Experimental results

Measurements on Mg6Cr2CO3(OH)16(H2O)4 (at 589 nm, barbertonite, in the basal plane) yield a refractive index of 1.557.

Measurements on SiC (at 440 nm) yield a refractive index of 2.7.

By experiment, one obtains for Pb (at 589 nm) a refractive index of 2.6.

By experiment, one obtains for Na2Al2Si3O10(H2O)2 (natrolite, red light, least principal value) a refractive index of 1.477.

By experiment, one obtains for BaMgF4 (at 530 nm, greatest principal value) a refractive index of 1.473.

Measurements on Ag3SbS3 (at 671 nm, pyrargyrite, along c) yield a refractive index of 2.88.

By experiment, one obtains for KNO3 (Pnma, at 589 nm, orthorhombic, middle principal value, 298 K) a refractive index of 1.5056.

By experiment, one obtains for Fe7Si8O22(OH)2 (at 589 nm, grunerite, single value) a refractive index of 1.71.

By experiment, one obtains for KAlSi3O8 (at 589 nm, microcline, single value for birefringent crystal) a refractive index of 1.53.

By experiment, one obtains for Li2SO4 (at 589 nm, α, monoclinic, middle principal value) a refractive index of 1.465.

Measurements on Cu (film, at 250 nm) yield a refractive index of 1.37.

By experiment, one obtains for GaN (infrared, 300 K) a refractive index of 2.29.